Values from experiment

composition	longitudinal speed of sound (experimental) [km/s]
LiI (Fm-3m, polycrystal, NaCl structure, derived from elastic constants and density, VRH average)	2.844